Values from experiment

In the laboratory, CsNd2Fe4As4O2 (I4/mmm, 12442 type) shows a unit cell of a = 3.95 Å, c = 32.23 Å.
According to lab measurements, Ba4Ti2Mn2O12 (R-3m, 12R) has a unit cell of a = 5.69 Å, c = 27.92 Å.
According to lab measurements, LiZnNbO4 (tetragonally distorted spinel) has a unit cell of c = 8.4 Å.
According to lab measurements, (SnS)1.16TaS2 (orthorhombic misfit layer, SnS sublattice of misfit compound) has a unit cell of a = 5.72 Å, b = 5.74 Å, c = 11.88 Å.
In the laboratory, KCaMgAl5Si13O36(H2O)16 (P-6m2, offretite) shows a unit cell of a = 13.26 Å.
In the laboratory, SrNbO3 (orthorhombic, Pnma setting) shows a unit cell of a = 5.69 Å, b = 8.07 Å, c = 5.69 Å.
In the laboratory, Te (trigonal, 300 K) shows a unit cell of a = 4.46 Å, c = 5.93 Å.
In the laboratory, MgP4O11 shows a unit cell of c = 14.52 Å.
According to lab measurements, YB6 (cubic) has a unit cell of a = 4.1 Å.
According to lab measurements, LiCoPO4 (olivine) has a unit cell of a = 10.2 Å, b = 5.92 Å, c = 4.69 Å.
In the laboratory, LaNi4.5Mn0.5 (P6/mmm, CaCu5 type) shows a unit cell of a = 5.04 Å, c = 4.02 Å.
According to lab measurements, GdScO3 (GdFeO3 type, Pbn21) has a unit cell of a = 5.49 Å, b = 5.76 Å, c = 7.92 Å.
In the laboratory, GaLi(PO3)4 shows a unit cell of a = 8.24 Å, b = 9.04 Å, c = 12.54 Å.
According to lab measurements, Pb2GeS4 (β, cubic) has a unit cell of a = 14.1 Å.
In the laboratory, Ba3Ni2Fe24O41 (Z-type hexaferrite) shows a unit cell of a = 5.88 Å, c = 52.1 Å.
According to lab measurements, MnVO3 (ilmenite type (MnVO3 I), triclinic cell, Z = 2) has a unit cell of a = 5.07 Å, b = 5.55 Å, c = 5.02 Å.
According to lab measurements, NbN (Fm-3m, NaCl type) has a unit cell of a = 4.39 Å.
According to lab measurements, PrYbS3 (NdYbS3 type) has a unit cell of a = 12.56 Å, b = 9.45 Å, c = 3.87 Å.
In the laboratory, ZnCr2Se4 (Fd-3m, spinel) shows a unit cell of a = 10.5 Å.
According to lab measurements, MnMoO4 (MnMoO4 II (high-pressure, monoclinic), quenched to ambient conditions) has a unit cell of a = 4.82 Å.
In the laboratory, BeCl2 (orthorhombic) shows a unit cell of a = 5.36 Å, b = 9.86 Å, c = 5.26 Å.
In the laboratory, BaTiO3 (Pm-3m, cubic perovskite, above 120 C) shows a unit cell of a = 4 Å.
In the laboratory, FeSe (P4/nmm, tetragonal) shows a unit cell of a = 3.76 Å.
According to lab measurements, Ta5Ge3 (I4/mcm, α, tetragonal) has a unit cell of a = 6.6 Å, c = 12.01 Å.
According to lab measurements, PbAl3(AsO4)2(OH)5(H2O) (philipsbornite) has a unit cell of a = 7.11 Å, c = 17.05 Å.
In the laboratory, BaUO3.02 (powder, oxygen content inferred from lattice parameter) shows a unit cell of a = 4.42 Å.
In the laboratory, AgInSe2 (disordered NaCl, metastable high-pressure phase at 1 bar, 300 K) shows a unit cell of a = 5.69 Å.
In the laboratory, LiCs2Bi(NO2)6 (Fm-3, K3Co(NO2)6 type) shows a unit cell of a = 10.94 Å.
According to lab measurements, Mn (Im-3m, δ, bcc) has a unit cell of a = 3.08 Å.
In the laboratory, Pu (powder, α, enriched to 99.9% 242Pu, 300 K) shows a unit cell of a = 6.17 Å, b = 4.82 Å, c = 10.94 Å.
According to lab measurements, Sr1.96Eu0.04IrO4 (I41/acd, powder, tetragonal) has a unit cell of a = 5.49 Å, c = 25.81 Å.
According to lab measurements, V2C (β, at 31 at.% C) has a unit cell of a = 2.88 Å, c = 4.57 Å.